Experimental results

MoS2 (2H, in the basal plane) by measurement -> electronic permittivity 15.2
GaAs (low-frequency limit of interband (electronic) response) by measurement -> electronic permittivity 10.8